The energy gap of Nb3Te4 is 0 eV, as it is metallic. ZnS0.5Te0.5 is known to have an energy gap of around 2.36 eV.